Laboratory data

formula & method & defect level above the valence band [eV] \\
\hline
Si (hole trap, Fe in non-ideal substitutional site, for Fe-vacancy pair) & experiment & 0.5 \\
GaN (acceptor, one of four Zn-related levels, for Zn) & experiment & 1.72 \\
C (Fd-3m, diamond, acceptor, substitutional, activation energy, for B) & experiment & 0.37 \\
Si (donor, interstitial, for Os) & experiment & 0.3 \\
Si (acceptor, defect configuration uncertain, for Ni) & experiment & 0.21 \\
ZnSe (acceptor, for Na) & experiment & 0.09 \\
GaN (deep acceptor, Mn3+/2+ level, for Mn) & experiment & 1.8 \\
SiC (6H, boron-related deep center, for B) & experiment & 0.58 \\
Si (double donor, H180 level, usually assigned to interstitial Ti, for Ti) & experiment & 0.25 \\
Ge (first acceptor level (-/0) of E centre, activation energy for hole emission, not corrected for capture barrier, for Sb-vacancy pair) & experiment & 0.307 \\
Ge (triple acceptor, first level, substitutional, for Au) & experiment & 0.15 \\
Si (metastable, Al-gettered p-type, for Fe-vacancy pair) & experiment & 0.33 \\